Laboratory data

Cu5FeS4 (bornite, relative to metallic iron, for Fe, 300 K) by measurement -> isomer shift 0.39 mm/s
Fe0.66Ti0.34 (relative to Fe at room temperature; Fe on 6h and 2a sites, for Fe, 20.4 K) by measurement -> isomer shift -0.17 mm/s
Cu (isolated Fe impurity atoms in solid solution in Cu; relative to alpha-Fe, for Fe, 298 K) by measurement -> isomer shift 0.24 mm/s
YbIn3 (relative to YbAl2, for Yb, 4.2 K) by measurement -> isomer shift -0.13 mm/s
AuSe (powder, β, against Pt metal source, Au(III) site, alternative nested doublet fit, minor α-AuSe and Au impurity, for Au) by measurement -> isomer shift 1.8 mm/s
Fe5(PO3OH)2(PO4)2(H2O)4 (powder, hureaulite, Fe(2) site, relative to Fe metal at room temperature, for Fe, 295 K) by measurement -> isomer shift 1.2 mm/s
FeN0.105 (Fm-3m, austenite, vs alpha-Fe at room temperature; Fe with one nearest N and N in second shell (ordered-model fit), for Fe) by measurement -> isomer shift 0.1 mm/s
GeS2 (amorphous, site A (I bonded to Ge), dilute 129I probe from Te parent, relative to Na129I, for I) by measurement -> isomer shift 0.62 mm/s
Pd1.75MnSb (relative to InSb at 100 K, for Sb, 100 K) by measurement -> isomer shift 1.1 mm/s
CsFeF4 (α, relative to α-Fe at room temperature, for Fe, 296 K) by measurement -> isomer shift 0.44 mm/s
Fe3O4 (powder, magnetite, relative to alpha-Fe, tetrahedral A site, for Fe, 298 K) by measurement -> isomer shift 0.23 mm/s
FeOOH (δ' (feroxyhite), centre shift vs Fe, tetrahedral Fe3+, for Fe, 298 K) by measurement -> isomer shift 0.4 mm/s
Na2Fe(CN)5NO(H2O)2 (relative to metallic iron, for Fe, 298 K) by measurement -> isomer shift -0.26 mm/s
Mg0.676Fe0.521Al1.773Ti0.018O4 (Fd-3m, spinel, vs room-temperature alpha-iron; Fe3+, smaller-area doublet, for Fe, 80 K) by measurement -> isomer shift 0.37 mm/s
Pr1.105Fe4B4 (relative to α-Fe, for Fe, 300 K) by measurement -> isomer shift 0.032 mm/s
FeF3 (relative to stainless steel, for Fe, 300 K) by measurement -> isomer shift 0.58 mm/s
TeO2 (vs 125I/Cu source, for Te, 80 K) by measurement -> isomer shift 0.78 mm/s
EuPt2.5 (relative to EuF3/SmF3, 151Eu 21.6 keV, divalent Eu line, for Eu, 298 K) by measurement -> isomer shift -8.4 mm/s
CuFe2S3 (orthorhombic (cubanite), centre shift vs Fe, tetrahedral Fe2.5+, for Fe, 298 K) by measurement -> isomer shift 0.43 mm/s
Ba2FeS3 (relative to Fe metal, for Fe, 78 K) by measurement -> isomer shift 0.75 mm/s
KFe(SO4)2 (powder, yavapaiite, relative to alpha-Fe; natural mineral, for Fe, 193 K) by measurement -> isomer shift 0.52 mm/s
Fe2O3 (R-3c, powder, hematite, relative to alpha-Fe, natural ore component, for Fe, 298 K) by measurement -> isomer shift 0.38 mm/s
Ca1.2Ce0.5La0.2Al1.7Fe1.2Si3O12(OH) (epidote, relative to Fe; octahedral Fe2+, area fraction 0.58, for Fe, 298 K) by measurement -> isomer shift 1.1 mm/s
SrFeO2.86 (relative to metallic iron, Fe4+ site, for Fe, 298 K) by measurement -> isomer shift 0.022 mm/s